[lab-measured] Co0.81Cr0.19 (P63/mmc, film, hcp, sputtered, 110 nm thick, on Si, 298 K): saturation magnetisation = 0.591 T
[lab-measured] Y3Ga1.1In0.3Fe3.6O12 (garnet, 293 K): saturation magnetisation = 0.03 T
[lab-measured] SmFe10V2: saturation magnetisation = 1.1 T
[lab-measured] Y3In0.4Fe4.6O12 (Ia-3d, garnet, 293 K): saturation magnetisation = 0.182 T
[lab-measured] CrTe (Fm-3m, film, rock salt, approximate, 50 nm film on MgO(111), along [111], 300 K): saturation magnetisation = 0.0151 T
[lab-measured] (MnO)0.304(MgO)0.251(Fe2O3)0.444 (ceramic, sintered sphere, extrapolated to infinite field, 298 K): saturation magnetisation = 0.3349 T
[lab-measured] CuFe2O4 (polycrystal, 288 K): saturation magnetisation = 0.352 T
[lab-measured] La(Fe0.8Al0.2)13 (amorphous, film, bulk magnetisation, 290 K): saturation magnetisation = 1.08 T
[lab-measured] CrO2 (298 K): saturation magnetisation = 0.56 T
[lab-measured] Ni0.86Fe0.14 (298 K): saturation magnetisation = 0.955 T
[lab-measured] MnFe2O4 (Fd-3m, spinel, 293 K): saturation magnetisation = 0.48 T
[lab-measured] Ni0.33Zn0.67Fe2O4 (ceramic, fine-grained, 0.12 micron, density 5.22 g/cm3): saturation magnetisation = 0.315 T
[lab-measured] Ni (99% pure): saturation magnetisation = 0.61 T
[lab-measured] Ni0.5Zn0.5Al0.8Fe1.2O4 (Fd-3m, spinel): saturation magnetisation = 0.14 T
[lab-measured] MnAl (P4/mmm, film, L1_0, 10-130 nm film on TiN underlayer): saturation magnetisation = 0.314 T
[lab-measured] Fe2O3 (γ, 0 K): saturation magnetisation = 0.465 T
[lab-measured] Ba3Co2Fe24O41 (Ferroxplana Co2Z): saturation magnetisation = 0.335 T
[lab-measured] BaFe12O19 (magnetoplumbite, 298 K): saturation magnetisation = 0.478 T
[lab-measured] Co0.7Zn0.3Fe2O4 (polycrystal, 473 K): saturation magnetisation = 0.168 T
[lab-measured] Fe2O3 (powder, γ, acicular recording particles): saturation magnetisation = 0.452 T
[lab-measured] Y2Fe17C3 (298 K): saturation magnetisation = 1.24 T
[lab-measured] Eu0.8Tm2.2Ga0.5Fe4.5O12 (Ia-3d, film, garnet): saturation magnetisation = 0.0708 T
[lab-measured] Sm2Fe17N3 (nitrogen content approximately 3): saturation magnetisation = 1.57 T
[lab-measured] YFe11Ti (I4/mmm, ThMn12 type, 298 K): saturation magnetisation = 1.12 T